compound, source, saturation moment per atom [μB]
"Co (Fm-3m, fcc, spin part only, orbital contribution subtracted, 0 K)", measured, 1.6
"Tb3Ni7B2 (P63/mmc, at 7 T, 4.2 K)", measured, 2.2
"NiFe1.50Al0.50O4 (quenched from 1350 C, extrapolated to 0 K)", measured, 0.14
Fe0.941V0.059, measured, 2.1
Co3B (printed per 3d atom), measured, 0.84
"ErCuAl (Fe2P type, printed per rare-earth atom)", measured, 2.4
"Tb3Fe5O12 (garnet, 0 K)", measured, 0.91
Fe7S8, measured, 0.13
"Fe (Im-3m, bcc, spin part only, orbital contribution subtracted, 0 K)", measured, 2.1
Sr2FeMoO6 (tetragonal), measured, 0.35
"Er3Fe5O12 (Ia-3d, garnet)", measured, 0.52
"BiFeO3 (film, perovskite, weak ferromagnetism of canted antiferromagnet, epitaxial film, 5 K)", measured, 0.01
"Pr2Fe14BH5 (powder, extrapolated to 1/H = 0, 295 K)", measured, 1.5
"Y2.4Ca0.6Fe4.4Sn0.6O12 (Ia-3d, garnet, saturation moment per formula unit at 0 K, 0 K)", measured, 0.36
NpOs2 (0 K), measured, 0.13
"(Pd0.75Ag0.25)0.99Fe0.01 (Fm-3m, fcc, printed per Fe atom)", measured, 0.063